Values from experiment

composition, source, volume thermal expansion coefficient [10⁻⁶/K]
"S (native sulfur, 286 to 323 K)", experimental, 223
K (300 K), experimental, 236
Ag (298 K), experimental, 53
"SiO2 (alpha-quartz, 298 K)", experimental, 36.6